Measured properties

Experiment gives Mo a Vickers hardness of 350 kgf/mm².
Experiment gives W (polycrystal, 400 g load, electron beam melted) a Vickers hardness of 363 kgf/mm².
Experiments find that ThC (microhardness, HV 0.05 load) has a Vickers hardness of 850 kgf/mm².
Experiments find that Ru (annealed) has a Vickers hardness of 240 kgf/mm².
Experiment gives Pb5Sb4S11 (boulangerite, natural mineral, mean of reported values) a Vickers hardness of 148 kgf/mm².
Experiments find that Al2O3 (ceramic, cold-pressed and sintered, MgO additive, density 3.88 g/cm3) has a Vickers hardness of 1595 kgf/mm².
Experiment gives Re (polycrystal, 99.9% pure, sintered, swaged, annealed) a Vickers hardness of 280 kgf/mm².
Experiments find that PuCu2 has a Vickers hardness of 250 kgf/mm².
Experiment gives Ba8Pd3.7Ge42.3 (Pm-3n, clathrate-I) a Vickers hardness of 541 kgf/mm².
Experiments find that Ti5Si3 (hexagonal, HV 1) has a Vickers hardness of 968 kgf/mm².
Experiments find that Cr2O3 has a Vickers hardness of 2915 kgf/mm².
Experiments find that W (once electron-beam remelted, 115 ppm O) has a Vickers hardness of 235 kgf/mm².
Experiments find that VN (face-centred cubic) has a Vickers hardness of 1520 kgf/mm².
Experiment gives Ir (fcc, annealed, typical value, 298 K) a Vickers hardness of 200 kgf/mm².
Experiments find that TiZrHfSc has a Vickers hardness of 233 kgf/mm².
Experiment gives Mg80Y10Cu10 (amorphous) a Vickers hardness of 218 kgf/mm².